Measured properties

Experiments find that NbB (TaB type) has a density of 7.6 g/cm³.